{"formula": "Hf2CoH3.8 (Fd-3m, E93, for H)", "source": "experimental", "activation energy of diffusion [meV]": 302}
{"formula": "CsC24 (stage-2 graphite intercalation compound, in-plane diffusion in molten alkali layer, for Cs, in the basal plane)", "source": "experimental", "activation energy of diffusion [meV]": 77}
{"formula": "ZrMn2H2.45 (P63/mmc, C14, for H, 160 to 400 K)", "source": "experimental", "activation energy of diffusion [meV]": 150}
{"formula": "Ti2FeO0.37H1.85 (Fd-3m, E93, for H, 200 to 290 K)", "source": "experimental", "activation energy of diffusion [meV]": 122}
{"formula": "Cu (dilute concentration, for D)", "source": "experimental", "activation energy of diffusion [meV]": 382}
{"formula": "Nb (Im-3m, bcc, dilute H, below 250 K, for H)", "source": "experimental", "activation energy of diffusion [meV]": 68}
{"formula": "TiCr1.8H2.6 (for H)", "source": "experimental", "activation energy of diffusion [meV]": 270}
{"formula": "Pd0.43Cu0.57 (fcc, for H)", "source": "experimental", "activation energy of diffusion [meV]": 330}
{"formula": "LaNi5H6.6 (β, for H, 230 to 280 K)", "source": "experimental", "activation energy of diffusion [meV]": 230}
{"formula": "Cu (Fm-3m, fcc, for H)", "source": "experimental", "activation energy of diffusion [meV]": 403}
{"formula": "LaNi5H6 (β, for H, 280 to 400 K)", "source": "experimental", "activation energy of diffusion [meV]": 275}
{"formula": "LiFePO4 (olivine, for Li)", "source": "experimental", "activation energy of diffusion [meV]": 630}
{"formula": "Ti64Co20Fe12H95.7 (Fd-3m, E93, for H, 210 to 290 K)", "source": "experimental", "activation energy of diffusion [meV]": 447}
{"formula": "LaNi4.3Al0.7H4.64 (for H)", "source": "experimental", "activation energy of diffusion [meV]": 340}
{"formula": "Ni (dilute concentration, for D)", "source": "experimental", "activation energy of diffusion [meV]": 401}
{"formula": "LaNi4BH1.4 (from proton NMR jump rates, T1rho above minimum, for H)", "source": "experimental", "activation energy of diffusion [meV]": 400}
{"formula": "V (approximate, low H concentration, for H)", "source": "experimental", "activation energy of diffusion [meV]": 45}
{"formula": "Pd (Fm-3m, fcc, for T)", "source": "experimental", "activation energy of diffusion [meV]": 276}
{"formula": "HfCr2H0.74 (P63/mmc, C14, from jump rate of long-range H diffusion, for H)", "source": "experimental", "activation energy of diffusion [meV]": 148}
{"formula": "LaNi5H6 (β, for H, 248 to 318 K)", "source": "experimental", "activation energy of diffusion [meV]": 242}
{"formula": "LaNi4AlH4.3 (for H)", "source": "experimental", "activation energy of diffusion [meV]": 440}
{"formula": "LaNi4CuH4.7 (for H)", "source": "experimental", "activation energy of diffusion [meV]": 220}